Laboratory data

compound, source, magnetic order
"LaFe0.5Cr0.5O3 (perovskite, disordered B site)", measured, antiferromagnetic
GdRu2 (Laves phase), measured, ferromagnetic
"DyAlGa (P6/mmm, AlB2 type)", measured, antiferromagnetic
BiCu3Cr4O12 (A-site-ordered perovskite), measured, ferrimagnetic
"BiFeO3 (R3c, rhombohedrally distorted perovskite, G-type, canting permitted)", measured, antiferromagnetic
"Tb3Fe5O12 (Ia-3d, garnet)", measured, ferrimagnetic
EuFe2As2, measured, antiferromagnetic
FeOOH (akaganeite (β)), measured, antiferromagnetic
CrS (monoclinic), measured, antiferromagnetic
"LuMnO3 (P63cm, hexagonal)", measured, antiferromagnetic
"Fe (monolayer, first monolayer on W(001))", measured, antiferromagnetic
"BaCo2Si2O7 (non-collinear, quasi-one-dimensional)", measured, antiferromagnetic
Tb(Co0.8Ni0.2)2B2C, measured, ferromagnetic
"NaFeF3 (Cmcm, polycrystal, postperovskite, canted spins; phase recovered from high pressure)", measured, antiferromagnetic
"RbFeF3 (perovskite, below 87 K; antiferromagnetic from 87 to 103 K)", measured, ferrimagnetic
NiNb3S6 (P6322), measured, antiferromagnetic